In the laboratory, Ni (99.94% pure, 273.15 K) shows a density of 8800 kg/m³. According to lab measurements, TiN (cubic) has a density of 5440 kg/m³. According to lab measurements, Pb3O4 (red lead) has a density of 9100 kg/m³. In the laboratory, Se (grey, 293 K) shows a density of 4790 kg/m³.